Laboratory data

Experiments find that LiF has an elastic constant C11 of 113.5 GPa.
Experiment gives H2O (ice, hexagonal, 270 K) an elastic constant C11 of 13.7 GPa.
Experiment gives TlAl(SO4)2(H2O)12 (298 K) an elastic constant C11 of 28.85 GPa.
Experiment gives NiO (read from graph) an elastic constant C11 of 334 GPa.
Experiments find that Hg (rhombohedral, adiabatic, 83 K) has an elastic constant C11 of 36 GPa.
Experiment gives SiO2 (quartz) an elastic constant C11 of 86.5 GPa.
Experiments find that Ru (hexagonal, 298 K) has an elastic constant C11 of 563 GPa.
Experiment gives NbN (film, cubic single-crystal film) an elastic constant C11 of 556 GPa.